Experimental results

CoGa1.7Fe0.3O4 (Fd-3m, spinel, octahedral B site, mean value, zero applied field, low temperature, for Fe) by measurement -> hyperfine field 51.6 T
GdCo3FeB (2c site, for Fe, 298 K) by measurement -> hyperfine field 13.65 T
La0.34Ca0.66FeO2.67 (tetrahedral site, for Fe, 295 K) by measurement -> hyperfine field 42.6 T
YCo4B (2c site, for Co, 4.2 K) by measurement -> hyperfine field 4.8 T
MgFe2O4 (Fd-3m, spinel, tetrahedral site; formed in olivine heated at 1200 °C, for Fe, 298 K) by measurement -> hyperfine field 46.2 T
Y2Co14B (8j2 site, for Co, 4.2 K) by measurement -> hyperfine field 11.49 T
NdCo12B6 (18h site, doped with 0.5 wt% 57Fe, for Fe, 4.2 K) by measurement -> hyperfine field 15.3 T
MnO (from low-temperature nuclear hyperfine specific heat, for Mn) by measurement -> hyperfine field 61 T
Co (at dilute Fe57 nuclei in Co host, for Fe, 0 K) by measurement -> hyperfine field 31.2 T
Fe (dilute impurity in iron host, for Ra) by measurement -> hyperfine field 12.7 T
Fe0.9Cu0.1 (powder, bcc, average over field distribution, ball-milled nanocrystalline solid solution, for Fe, 78 K) by measurement -> hyperfine field 33.63 T
Ni (fcc, mean field at Fe probe in Ni, for Fe) by measurement -> hyperfine field 26.1 T
FeOOH (akaganeite (β), first of three sextets, for Fe, 77 K) by measurement -> hyperfine field 47.3 T
Gd0.4Nd0.6Fe4B4 (Gd site, below magnetic ordering temperature; rare-earth content actually 1+epsilon, for Gd) by measurement -> hyperfine field 25.6 T
EuTe (antiferromagnetic state, for Eu) by measurement -> hyperfine field 26 T
Ca0.5La0.5FeO2.618 (powder, perovskite, octahedral Fe3+, S=5/2, second component, for Fe) by measurement -> hyperfine field 48.85 T
Fe (α, main α-Fe site, in annealed multiphase Fe75Zr25, for Fe, 298 K) by measurement -> hyperfine field 33 T
FeCO3 (siderite, for Fe, 4.2 K) by measurement -> hyperfine field 18.4 T
CuFeO2 (first of four ferric sublattices, broadened lines, for Fe, 12 K) by measurement -> hyperfine field 48.5 T
Fe (dilute impurity in iron host, for Ru) by measurement -> hyperfine field 49 T
Bi0.475Dy0.025Pb0.5Fe0.75Nb0.25O3 (P4mm, ceramic, tetragonal perovskite, subspectrum S1, 15.2% area, for Fe, 77 K) by measurement -> hyperfine field 49.86 T
Y2Fe14B (4e site, for Fe, 298 K) by measurement -> hyperfine field 25.8 T
Bi0.475Dy0.025Pb0.5Fe0.75Nb0.25O3 (P4mm, ceramic, tetragonal perovskite, subspectrum S2, 50.7% area, for Fe, 77 K) by measurement -> hyperfine field 53.42 T
FeRh (polycrystal, bcc, antiferromagnetic phase, ribbon, for Fe, 4.2 K) by measurement -> hyperfine field 27.2 T
Fe0.99Ir0.01 (dilute Ir impurity in Fe, for Ir) by measurement -> hyperfine field 149.5 T
Co (P63/mmc, hcp, dilute implanted Hg impurity in Co, second of two Hg fractions, for Hg) by measurement -> hyperfine field 50.1 T
Fe (dilute I impurity from implanted 129mTe, in iron foil, for I, 100 K) by measurement -> hyperfine field 113 T
Fe2O3 (maghemite, first of two components, for Fe, 77 K) by measurement -> hyperfine field 52.8 T
BaFe12O19 (ceramic, 12k octahedral site, for Fe) by measurement -> hyperfine field 41.09 T
Fe2O3 (hematite, approximate, for Fe) by measurement -> hyperfine field 52 T
FeS (P-62c, troilite, natural, in Ohuma L5 chondrite, for Fe) by measurement -> hyperfine field 30.96 T
CoGaFeO4 (Fd-3m, spinel, tetrahedral A site, mean value, zero applied field, low temperature, for Fe) by measurement -> hyperfine field 50.1 T